Reported measurements

| formula | standard entropy [J/(mol K)], experimental |
|---|---|
| Be(OH)2 (298 K) | 45 |
| Dy (α, 298 K) | 76 |
| KCl (Fm-3m, sylvite, 298 K) | 83 |
| LiF (298.15 K) | 36 |
| Fe3C (orthorhombic, 298 K) | 101 |
| VOCl (298 K) | 75 |
| Mn (α, 298.15 K) | 32 |
| FeWO4 (P2/c, ferberite, 298.15 K) | 132 |
| PbO (yellow, 298 K) | 70 |
| LaCl3 | 138 |
| LiBr (298 K) | 74 |
| ReO2 (orthorhombic, 298 K) | 48 |